[measured] NbC (300 K): heat capacity = 36.9 J/(mol K)
[measured] PbO (293 K): heat capacity = 47.8 J/(mol K)
[measured] Sb2S3 (mean over 0-100 C, 273 to 373 K): heat capacity = 120 J/(mol K)
[measured] H2O (ice, 273 K): heat capacity = 37.71 J/(mol K)
[measured] Zn (mean over 0-100 C, 273 to 373 K): heat capacity = 25.5 J/(mol K)
[measured] V (Im-3m, bcc): heat capacity = 24.48 J/(mol K)
[measured] H2O (ice, 268 K): heat capacity = 37.83 J/(mol K)
[measured] As4Se3 (298.15 K): heat capacity = 172.5 J/(mol K)
[measured] Na2Mg3Al2Si8O22(OH)2 (glaucophane, 298 K): heat capacity = 645.48 J/(mol K)
[measured] Nb (298 K): heat capacity = 24.59 J/(mol K)
[measured] Eu (298.15 K): heat capacity = 27.6 J/(mol K)
[measured] ZrSiO4 (I41/amd, zircon, 298 K): heat capacity = 98.4 J/(mol K)
[measured] TiCl2 (P-3m1, 298.15 K): heat capacity = 69.8 J/(mol K)
[measured] Al (mean over the range, 273 to 373 K): heat capacity = 24.7 J/(mol K)
[measured] CaAl4O7 (powder, 298 K): heat capacity = 194 J/(mol K)
[measured] NiTe2 (301.47 K): heat capacity = 76.08 J/(mol K)